Q: What saturation moment per atom has been measured for YbRhSb (TiNiSi type, spontaneous moment, weak ferromagnetism, probably canted antiferromagnet, along b)?
A: 0.001 μB.

Task: give the experimental result for La0.8Sr0.2MnO3 (perovskite).
Answer: saturation moment per atom 0.72 μB

Q: What saturation moment per atom has been measured for Mg1.3Fe1.4Sn0.3O4 (Fd-3m, spinel, quenched from 900 C)?
A: 0.233 μB.

Q: What saturation moment per atom has been measured for CrBr3 (extrapolated to 0 K, 0 K)?
A: 0.75 μB.

Task: give the experimental result for Ni2MnGa (Fm-3m, L2_1 Heusler).
Answer: saturation moment per atom 1.05 μB

Task: give the experimental result for La0.70Sr0.30MnO3 (low temperature).
Answer: saturation moment per atom 0.72 μB

Task: give the experimental result for MnSb (P63/mmc, NiAs type, slight Mn excess).
Answer: saturation moment per atom 1.8 μB

Q: What saturation moment per atom has been measured for MnBi?
A: 1.75 μB.

Task: give the experimental result for CrTiF5.
Answer: saturation moment per atom 0.254 μB

Task: give the experimental result for Co0.9437Cr0.0563.
Answer: saturation moment per atom 1.425 μB

Task: give the experimental result for IrMnSb (F-43m, C1_b half-Heusler).
Answer: saturation moment per atom 1.27 μB

Task: give the experimental result for La0.8Sr0.2MnO3 (4.2 K).
Answer: saturation moment per atom 0.78 μB

Task: give the experimental result for GdCo5 (crystalline compound, 4.2 K).
Answer: saturation moment per atom 0.2 μB

Task: give the experimental result for Ni (from saturation magnetization).
Answer: saturation moment per atom 0.61 μB

Task: give the experimental result for Y2Co13SiB (295 K).
Answer: saturation moment per atom 0.818 μB

Task: give the experimental result for La0.6Sr0.4MnO3 (measured at 90 K, not extrapolated to 0 K, 90 K).
Answer: saturation moment per atom 0.702 μB

Task: give the experimental result for SrRuO3 (orthorhombic).
Answer: saturation moment per atom 0.28 μB

Task: give the experimental result for Gd3Co11B4 (P6/mmm).
Answer: saturation moment per atom 0.605 μB

Task: give the experimental result for Fe0.6Pd0.4 (extrapolated to 0 K).
Answer: saturation moment per atom 1.89 μB

Task: give the experimental result for BaFe18O27 (P63/mmc, W-type hexagonal ferrite, 0 K).
Answer: saturation moment per atom 0.596 μB

Task: give the experimental result for CuFe2O4 (tetragonal spinel, 0 K).
Answer: saturation moment per atom 0.186 μB

Task: give the experimental result for La2Fe14B (4.2 K).
Answer: saturation moment per atom 1.8 μB

Task: give the experimental result for Co0.25Ni0.75 (fcc, 298 K).
Answer: saturation moment per atom 0.876 μB

Q: What saturation moment per atom has been measured for CuNi0.5Mn1.5O4 (Fd-3m, spinel, ferrimagnetic, 4 K)?
A: 0.45 μB.

Task: give the experimental result for HoOs2 (P63/mmc, MgZn2 type, 0 K).
Answer: saturation moment per atom 2 μB

Q: What saturation moment per atom has been measured for Co2MnSi (L21, spontaneous magnetisation at 4.2 or 5 K)?
A: 1.27 μB.

Task: give the experimental result for Lu2Fe17C2.5 (P63/mmc, Th2Ni17 type, C content approximate, 4.2 K).
Answer: saturation moment per atom 1.69 μB

Q: What saturation moment per atom has been measured for CoCr2O4?
A: 0.013 μB.

Task: give the experimental result for Fe0.7Co0.3 (approximate composition).
Answer: saturation moment per atom 2.5 μB

Q: What saturation moment per atom has been measured for Cd0.8In0.2V0.2Cr1.8S4 (Fd-3m, spinel)?
A: 0.52 μB.

Q: What saturation moment per atom has been measured for Ni0.981Mo0.019?
A: 0.51 μB.

Task: give the experimental result for Ag5V3F14 (powder, extrapolated to 0 K).
Answer: saturation moment per atom 0.09 μB